{"formula": "Ga2Te3", "source": "measured", "melting point [K]": 1063}
{"formula": "NbC (Fm-3m, NaCl structure)", "source": "measured", "melting point [K]": 3770}
{"formula": "AgBr", "source": "measured", "melting point [K]": 705.1}
{"formula": "LiH", "source": "measured", "melting point [K]": 956}
{"formula": "PAlCl8 (powder, PCl5-AlCl3 adduct, PCl4+ AlCl4-)", "source": "measured", "melting point [K]": 616}
{"formula": "CdTe (F-43m, sphalerite)", "source": "measured", "melting point [K]": 1365}
{"formula": "TiC", "source": "measured", "melting point [K]": 3339}
{"formula": "NH3 (solid, triple point)", "source": "measured", "melting point [K]": 195.46}
{"formula": "CuCl", "source": "measured", "melting point [K]": 693}
{"formula": "Fe (Im-3m, bcc)", "source": "measured", "melting point [K]": 1811}
{"formula": "RbI", "source": "measured", "melting point [K]": 915.2}
{"formula": "K2Si4O9 (β)", "source": "measured", "melting point [K]": 1043}
{"formula": "Al2O3 (R-3c, corundum structure)", "source": "measured", "melting point [K]": 2320}
{"formula": "Si (amorphous, film)", "source": "measured", "melting point [K]": 1420}
{"formula": "PSF3", "source": "measured", "melting point [K]": 124.4}
{"formula": "EuCl2", "source": "measured", "melting point [K]": 1125}